composition & method & Knoop hardness [kgf/mm²] \\
\hline
As2S3 (amorphous) & experiment & 100 \\
LiYF4 (tetragonal) & experiment & 300 \\
C (cubic (diamond)) & experiment & 8500 \\
AlN (ceramic, sintered) & experiment & 1170 \\
WC (load 500 g and over) & experiment & 1800 \\
CaF2 (Fm-3m, fluorite, approximate value) & experiment & 200 \\
BeO (ceramic, 100 g load) & experiment & 1200 \\
Al2O3 (R-3c, corundum, 0.1 kgf load) & experiment & 2060 \\
InP (300 K) & experiment & 535 \\
SiO2 (quartz, typical value) & experiment & 840 \\
SiO2 (amorphous, 100 g load) & experiment & 575 \\
TaC (Fm-3m, NaCl type, load 0.05 kgf) & experiment & 1550 \\
Al (Fm-3m, (001) face, fcc, along [100]) & experiment & 23 \\
SiB6 & experiment & 2300 \\
CdS (25 g load, orientation-dependent) & experiment & 55 \\
Nb (Im-3m, (111) face, bcc, along [1-10]) & experiment & 59 \\